Values from experiment

As measured, RbH2PO4 (unclamped, in the basal plane) is found to have a static permittivity of 41.4.
As measured, NiO (Fm-3m, cubic) is found to have a static permittivity of 11.9.
KCl (at 10 GHz, 293 K) was studied experimentally, and its static permittivity equals 4.8.
As measured, PbCO3 (cerussite) is found to have a static permittivity of 22.7.
SiO (film, evaporated film, Al electrodes, 298 K) was studied experimentally, and its static permittivity equals 6.
Y2O3 (film, approximate, insulator layer in electroluminescent display) was studied experimentally, and its static permittivity equals 10.
SiO2 (amorphous, film, PECVD, typical value) was studied experimentally, and its static permittivity equals 4.2.
As measured, AlPO4 (clamped, along a) is found to have a static permittivity of 4.6.